## ClF2SbF6
Measured results
unit cell: a = 5.6 Å, b = 10.55 Å, c = 5.3 Å

## Co3B (cementite type)
Measured results
unit cell: a = 5.22 Å, b = 6.63 Å, c = 4.41 Å

## Al70Co15Ni15 (decagonal quasicrystal, rounded period along tenfold axis, along c)
Measured results
unit cell: c = 4 Å

## BiVO4 (powder, monoclinic (ms-BiVO4), calcined at 700 C, minor tetragonal phase present)
Measured results
unit cell: a = 5.16 Å, b = 11.72 Å, c = 5.14 Å

## CeClH0.67 (R-3m, ZrBr type)
Measured results
unit cell: a = 4.04 Å, c = 27.61 Å

## YbOBr (P4/nmm, PbFCl type)
Measured results
unit cell: c = 8.36 Å

## NdCo4B (P6/mmm, CeCo4B type, 298 K)
Measured results
unit cell: c = 6.89 Å

## Hg3S2Cl2 (γ (kenhsuite), orthorhombic, metastable phase)
Measured results
unit cell: b = 16.82 Å